In the laboratory, Sb (given as specific gravity) shows a density of 6.61 g/cm³.